Values from experiment

| compound | piezoelectric coefficient d33 [pC/N], measured |
|---|---|
| (Ba0.85Ca0.15)(Ti0.9Zr0.1)O3 (ceramic, doped with 0.2 wt% CeO2 and 0.6 wt% Li2CO3, poled) | 436 |
| PbNb2O6 | 75 |
| Pb0.94Sr0.05La0.01(Zr0.50Ti0.50)O3 (ceramic, perovskite, poled, 97-98% dense) | 393 |
| Pb(Zr0.52Ti0.48)O3 (ceramic, perovskite, poled ceramic, 298 K) | 223 |
| Pb(Zn0.3017Nb0.6033Ti0.095)O3 (poled along the measured direction, at morphotropic phase boundary, along [111]) | 600 |
| Na0.44Bi0.44Ba0.12TiO3 (ceramic, 298 K) | 58 |
| Pb(Zn0.307Nb0.613Ti0.08)O3 (point group 3m, along [111]) | 84 |
| Bi0.5Na0.5TiO3 (ceramic, perovskite, approximate value, pure unmodified ceramic) | 100 |
| LiNbO3 (Li/Nb = 0.95, Czochralski) | 6 |
| Pb(Zn0.3333Nb0.6667)0.94Ti0.06O3 | 2400 |
| BaTiO3 (ceramic, polarized ceramic) | 191 |
| (Pb0.62Ba0.38)0.94La0.04Nb2O6 (ceramic) | 180 |
| SrBi2Nb1.9V0.1O9 (ceramic, hot-forged, grain-oriented) | 32 |
| K0.467775Na0.467775Li0.05445Ag0.01Nb0.99Ta0.01O3 (ceramic, perovskite) | 165 |
| BaTiO3 (rhombohedral, approximate, engineered-domain crystal poled along [001]c, below room temperature, along [001]) | 400 |
| K0.48Na0.52NbO3 (film) | 45 |